Reported measurements

formula	refractive index (lab-measured)
GaNH4(SO4)2(H2O)12 (Pa-3, at 589 nm, alum)	1.4684
Bi12TiO20 (sillenite)	2.65
Si3N4 (amorphous, film, at 632.8 nm, LPCVD at 800 C)	2
Na0.33Al1.67Mg0.33Si4O10(OH)2(H2O)4 (at 589 nm, montmorillonite, approximate, least principal value)	1.488
CoSO4(H2O) (at 589 nm, single value)	1.639
CaMoO4 (at 589 nm, powellite, anisotropic crystal)	1.97
IrCl3(NH3)4(H2O) (at 589 nm, along c)	1.6666
SiO2 (at 589 nm, quartz, along c)	1.552
AgCl (at 589 nm, cerargyrite)	2.061
DyCl3(H2O)6 (at 589.3 nm, monoclinic, greatest principal value)	1.586
CsCl (at 589 nm, coordination number 8)	1.642
NaAl3(PO4)2(OH)4 (at 589 nm, brazilianite, monoclinic, middle principal value)	1.609